{"formula": "Ba0.5Sr0.5TiO3 (ceramic, at 1 kHz, sintered at 1350 C, 298 K)", "source": "experimental", "static permittivity": 900}
{"formula": "Pb(Zn0.3183Nb0.6367)Ti0.045O3 (constant stress (free), along c)", "source": "experimental", "static permittivity": 5242}
{"formula": "PbNb2O6 (poled, eps33 at constant stress)", "source": "experimental", "static permittivity": 225}
{"formula": "TiO2 (P42/mnm, rutile, along the principal crystal axis)", "source": "experimental", "static permittivity": 173}